- LiF (thermal ionization energy of F' centre, from thermal lifetime, for F' centre (anion vacancy with two electrons)): defect level below the conduction band (experimental) 1.06 eV
- Si (donor, rounded value given jointly for P, As and Sb, for As): defect level below the conduction band (experimental) 0.05 eV
- Si (donor, interstitial, for Li): defect level below the conduction band (experimental) 0.034 eV
- Si (donor, electron trap, for oxygen thermal donor): defect level below the conduction band (experimental) 0.15 eV
- Si (donor, CH2BC configuration, after low-temperature proton implantation, for CH complex): defect level below the conduction band (experimental) 0.22 eV
- SiC (film, 4H, donor, cubic site, sublimation-grown film, net doping 4e17 cm-3, for N): defect level below the conduction band (experimental) 0.073 eV
- SiC (P63mc, 6H, donor, third of three inequivalent sites, for N): defect level below the conduction band (experimental) 0.143 eV
- KCl (optical ionisation threshold of F' centre (halogen vacancy with two electrons), not thermal depth, for F' center): defect level below the conduction band (experimental) 1.1 eV
- AlAs (F-43m, donor, for Si): defect level below the conduction band (experimental) 0.07 eV
- Si (level showed some instability, for Au): defect level below the conduction band (experimental) 0.83 eV
- SiO2 (amorphous, film, acceptor (electron trap), 0/-1, for O vacancy): defect level below the conduction band (experimental) 1 eV
- Si (donor, 0/+ transition, bond-centred interstitial H (E3' centre), corrected for Poole-Frenkel effect, for H): defect level below the conduction band (experimental) 0.16 eV
- InP (electron trap, LEC n-type after rapid thermal annealing, for P vacancy): defect level below the conduction band (experimental) 0.35 eV
- Si (deep donor, Te-implanted, pulsed ruby laser annealed, for Te): defect level below the conduction band (experimental) 0.19 eV
- SiC (4H, acceptor, for Ti): defect level below the conduction band (experimental) 0.16 eV
- Si (acceptor, for A center (oxygen-lattice defect complex)): defect level below the conduction band (experimental) 0.16 eV